Reported measurements

- Ga (R-3m, trigonal R-3m, metastable form): melting point (lab-measured) -19.4 °C
- ReSi2 (nominal disilicide, real composition probably ReSi1.75): melting point (lab-measured) 1940 °C
- SiCl4: melting point (lab-measured) -69.8 °C
- KBrO3 (decomposition listed at 370 C): melting point (lab-measured) 434 °C
- PbO (β (yellow, orthorhombic)): melting point (lab-measured) 885 °C
- Al (Fm-3m, A1, approximate): melting point (lab-measured) 660 °C
- V2O5: melting point (lab-measured) 677 °C
- Ta5Si3 (β, congruent): melting point (lab-measured) 2550 °C
- In: melting point (lab-measured) 156.61 °C
- ZnSb (dissociation reported at 539 C): melting point (lab-measured) 544 °C
- (N2H4)2(H2SO4): melting point (lab-measured) 104 °C
- CaMgSiO4 (monticellite, incongruent): melting point (lab-measured) 1500 °C
- ThSi2: melting point (lab-measured) 1850 °C
- TiCu4 (β, incongruent, peritectic): melting point (lab-measured) 870 °C
- LaIn3 (congruent): melting point (lab-measured) 1140 °C
- IrF6: melting point (lab-measured) 44 °C
- ZrO2 (Fm-3m, cubic fluorite type): melting point (lab-measured) 2710 °C
- Cd(ClO3)2(H2O)2 (congruent melting of the hydrate): melting point (lab-measured) 79 °C
- CuCl: melting point (lab-measured) 430 °C
- K2Mg2(SO4)3 (langbeinite): melting point (lab-measured) 930 °C
- Sn4P3: melting point (lab-measured) 550 °C
- La: melting point (lab-measured) 915 °C
- BeAl2O4: melting point (lab-measured) 1867 °C
- CrSb: melting point (lab-measured) 1110 °C